Measured properties

By experiment, one obtains for As2Se3 (orpiment type, P21/c setting) a monoclinic angle β of 109 °.
By experiment, one obtains for Na2Si22O41(OH)8(H2O)6 (kenyaite) a monoclinic angle β of 96 °.
By experiment, one obtains for LiBaAlF6 (LiBaCrF6 type) a monoclinic angle β of 90 °.
By experiment, one obtains for Pb2UO2(TeO3)3 a monoclinic angle β of 91 °.
Measurements on Li2SiF6(H2O)2 (monoclinic) yield a monoclinic angle β of 118 °.
By experiment, one obtains for (PbS)1.12VS2 (PbS (Q) subcell of misfit layer compound) a monoclinic angle β of 99 °.
By experiment, one obtains for CsMnF4(H2O)2 (refined in C2; C2/c also reported) a monoclinic angle β of 131 °.
Measurements on CaBePO4(OH) (hydroxylherderite, P21/a setting) yield a monoclinic angle β of 90 °.
Measurements on Na3(NO3)(SO4)(H2O) (darapskite) yield a monoclinic angle β of 103 °.
Measurements on Pb8OCl6(As2O5)2 (gebhardite) yield a monoclinic angle β of 85 °.
Measurements on FeP4 (monoclinic, 298 K) yield a monoclinic angle β of 101 °.
By experiment, one obtains for Co(NH3)4(PO4)(H2O)3 a monoclinic angle β of 92 °.